Cr0.7Mn0.3As was studied experimentally, and its Néel temperature equals 263 K. As measured, RbMnF3 is found to have a Néel temperature of 83.05 K. As measured, La2CuO4 (approximate) is found to have a Néel temperature of 320 K. As measured, Cr3Se4 (monoclinic) is found to have a Néel temperature of 82 K. PrBa2Cu2.92Ga0.08O7 (powder, Pr sublattice ordering) was studied experimentally, and its Néel temperature equals 10 K. As measured, Er (collinear sinusoidal to paramagnet) is found to have a Néel temperature of 85 K. LaCrO3 (perovskite) was studied experimentally, and its Néel temperature equals 293 K. Nd (upper of two magnetic transitions) was studied experimentally, and its Néel temperature equals 19 K. As measured, PrTiO3 (Pnma) is found to have a Néel temperature of 90 K. As measured, HoNi2B2C (approximate) is found to have a Néel temperature of 5 K. As measured, Pr (hexagonal sites) is found to have a Néel temperature of 0.05 K. As measured, CePd2Ge2 is found to have a Néel temperature of 5.1 K. As measured, HoNi2B2C is found to have a Néel temperature of 5.9 K. Cr0.3Mn0.7As was studied experimentally, and its Néel temperature equals 190 K. CuRh2O4 was studied experimentally, and its Néel temperature equals 25 K. Gd2O2S (ceramic, zero magnetic field) was studied experimentally, and its Néel temperature equals 5.5 K.